Values from experiment

GaAs (n-type, HCl:H2O cleaned, contact annealed at 350 C, with Cu) | measured | Schottky barrier for electrons 0.86 eV
Si ((111) face, type A epitaxial NiSi2, with NiSi2) | measured | Schottky barrier for electrons 0.65 eV
GaAs ((110) face, n-type, clean surface, with Cr) | measured | Schottky barrier for electrons 0.72 eV
GaAs (n-type, very low metal deposition rate, with Ag) | measured | Schottky barrier for electrons 0.89 eV
SiC (P63mc, 6H, n-type, linear fit in T, with Co, 300 K) | measured | Schottky barrier for electrons 1.4 eV
ZnSe (n-type, with In, 300 K) | measured | Schottky barrier for electrons 0.91 eV
GaAs (n-type, with Au) | measured | Schottky barrier for electrons 0.88 eV
GaN (n-type, with Ni) | measured | Schottky barrier for electrons 0.99 eV
Si (typical value, clean interface, zero field, with Au, 300 K) | measured | Schottky barrier for electrons 0.8 eV
Si ((111) face, type A epitaxial interface, with NiSi2) | measured | Schottky barrier for electrons 0.62 eV
GaAs (ion-implanted layer, unannealed, ideality factor 1.45, with Ti) | measured | Schottky barrier for electrons 0.71 eV
ZnO ((000-1) face, remote oxygen plasma cleaned, ideality factor 1.03, with Au) | measured | Schottky barrier for electrons 0.6 eV